formula	nanoindentation hardness (measured) [GPa]
TiN (film, fcc, sputtered film, 45 nm grains, 298 K)	21
Nb (film, PLD film on Pb substrate, largely amorphous by XRD)	2.8
Bi2Se3 (film, Se-deficient, Bi-rich film on InP(111), from Bi2Se3 target, along c)	5.4
Al97.8Cu2.2 (α-Al solid solution, primary phase grains within directionally solidified eutectic alloy, average composition by EDS, 298 K)	1.3
C (film, sputtered carbon with mixed sp2/sp3 bonding, 100 nm thick on Al2O3-TiC, contact depth 8 nm)	21.5